Values from experiment

composition	thermal conductivity (experimental) [W/(m K)]
Cu (polycrystal, pure, soft drawn, 148 K)	419
AlN (P63mc, wurtzite, high-purity crystal)	275
TiC0.99 (ceramic, 2.9% porosity, 1700 K)	44.5
TiB2 (hexagonal)	80
Ho (along c, 298 K)	22.1
Cu	365
Al2O3 (ceramic, 99.8% Al2O3, 0.2% MgO, 96% dense, 1273 K)	6.28
La2Zr2O7 (673 K)	1.8
MgAl2O4 (ceramic, dense, fine-grained, typical value, 298 K)	16
Ge0.82Mn0.18Te (polycrystal, 2.8e+21 carriers per cm³, rhombohedral, lattice part, 298 K)	1.75
C (Fd-3m, diamond, synthetic, isotopically enriched 99.9% 12C, 296 K)	3320
Ag (1200 K)	362
Al (commercially pure, 113 K)	215
S (orthorhombic, 293 K)	0.25
SiO2 (amorphous, fused silica, 204 K)	1.1186
Ag (366 K)	424
HfB2 (hexagonal)	104
SiO2 (amorphous, quartz glass fibre, 99.9% pure)	1.38
Al (99% pure, 293 K)	209
MgO (300 K)	41
ZrO2 (ceramic, sintered, approximate, 298 K)	2.5
Fe (typical value, 298 K)	75.31
Bi (200 K)	9.69
SiC (ceramic, α, polycrystalline ceramic, approximate, 298 K)	100